| Material | $E_g$ (eV) |
|---|---|
| pentatitanium trisilicide | 0 |
| PRuTi | 0 |